Reported measurements

composition, source, linear thermal expansion coefficient [10⁻⁶/K]
"Si3N4 (β, along c)", lab-measured, 2.84
"La3Ga5SiO14 (langasite, in the basal plane, 298 K)", lab-measured, 5.08
"Si3N4 (ceramic, hot pressed, negligible porosity, 255 to 1672 K)", lab-measured, 3.6
"U2O(PO4)2 (β, along c)", lab-measured, 2.8